Reported measurements

## Fe (building-material table)
Experimental results
thermal conductivity: 71 W/(m K)

## YB6 (ceramic, total, hot-pressed, 298 K)
Experimental results
thermal conductivity: 29.3 W/(m K)

## TiO2 (lattice part, 298 K)
Experimental results
thermal conductivity: 5.18 W/(m K)

## W (bcc, 293 K)
Experimental results
thermal conductivity: 170 W/(m K)

## Al2O3 (α, lightly Cr-doped (ruby), along c, 293 K)
Experimental results
thermal conductivity: 35 W/(m K)

## CaMgSiO4 (monticellite, 298 K)
Experimental results
thermal conductivity: 3.19 W/(m K)

## Sn (I41/amd, white, 293 K)
Experimental results
thermal conductivity: 65.7 W/(m K)

## Cu (273 to 373 K)
Experimental results
thermal conductivity: 368 W/(m K)

## Ga2Te3 (polycrystal, zinc-blende, approximate, nearly temperature independent, fully dense, with vacancy planes)
Experimental results
thermal conductivity: 0.5 W/(m K)

## Mg
Experimental results
thermal conductivity: 146 W/(m K)

## TiC (ceramic, cubic, 1400 K)
Experimental results
thermal conductivity: 43 W/(m K)

## Al (673 K)
Experimental results
thermal conductivity: 230 W/(m K)